## KCl (full width at half maximum)
Lab-measured results
valence band width: 1.5 eV

## RbBr (Fm-3m, NaCl structure)
Lab-measured results
valence band width: 1.6 eV

## GaSb (F-43m, zincblende)
Lab-measured results
valence band width: 12 eV

## Ne (solid, total 2p band width)
Lab-measured results
valence band width: 1.3 eV

## Na (occupied conduction band width (Fermi energy), approximate)
Lab-measured results
valence band width: 2.5 eV

## GaSb (F-43m, zincblende, lowest s-like valence band at zone centre, relative to valence band maximum)
Lab-measured results
valence band width: 12 eV

## Si (valence band bottom relative to top)
Lab-measured results
valence band width: 12 eV

## Ge
Lab-measured results
valence band width: 13 eV

## GaSb
Lab-measured results
valence band width: 12 eV

## Na (occupied s band)
Lab-measured results
valence band width: 2.6 eV

## Na (bcc, occupied conduction band width, metal)
Lab-measured results
valence band width: 2.5 eV

## GaAs
Lab-measured results
valence band width: 14 eV